[measured] CaMnSi2O6 (C2/c, johannsenite): density = 3.52 g/cm³
[measured] KCl (given as specific gravity): density = 1.98 g/cm³
[measured] Zn2(MoO4)SeO3 (monoclinic, calculated from cell): density = 4.545 g/cm³
[measured] SrCl2(H2O)2 (C2/c, monoclinic): density = 2.67 g/cm³
[measured] Gd2O2S (ceramic, Pr, Ce-doped): density = 7.34 g/cm³
[measured] C3.4Co3W10 (P63/mmc, powder, x, calculated from unit cell): density = 16.413 g/cm³
[measured] KAgO (I-4, tetragonal, directly measured density): density = 4.01 g/cm³
[measured] SrAl3(PO4)(SO4)(OH)6 (svanbergite): density = 3.22 g/cm³
[measured] SO3 (γ): density = 2.29 g/cm³
[measured] Ti3B4 (orthorhombic, theoretical (X-ray) density): density = 4.56 g/cm³
[measured] FeSO4(NH4)2SO4(H2O)6 (given as specific gravity): density = 1.864 g/cm³
[measured] C (amorphous, film, diamond-like carbon, sp3 content 50%, 100 V bias): density = 2.75 g/cm³